Reported measurements

## Ta
Experimental results
Young's modulus: 189 GPa

## SiC (ceramic)
Experimental results
Young's modulus: 470.8 GPa

## BaTiO3 (polycrystal, tetragonal, polycrystal average from single-crystal data, 293 K)
Experimental results
Young's modulus: 178 GPa

## Al2O3 (whiskers)
Experimental results
Young's modulus: 420 GPa

## Bi (rhombohedral)
Experimental results
Young's modulus: 31.9 GPa

## NbC (cubic, 293 K)
Experimental results
Young's modulus: 414 GPa

## Ge (along [111], 300 K)
Experimental results
Young's modulus: 155.5 GPa

## SiO2 (polycrystal, trigonal, 293 K)
Experimental results
Young's modulus: 95 GPa

## Zr (300 K)
Experimental results
Young's modulus: 94.176 GPa

## Ti (hcp)
Experimental results
Young's modulus: 106.4 GPa

## SiC (bulk value)
Experimental results
Young's modulus: 448 GPa

## SiC0.67N0.80 (amorphous)
Experimental results
Young's modulus: 121 GPa

## B (reinforcing filament material)
Experimental results
Young's modulus: 414 GPa

## Mg (polycrystal, extruded, microwave sintered powder, 98.5% purity, 0.12% porosity)
Experimental results
Young's modulus: 45 GPa

## Fe79P21 (amorphous, at magnetic saturation)
Experimental results
Young's modulus: 130 GPa

## Sb (rhomboedrisch)
Experimental results
Young's modulus: 56 GPa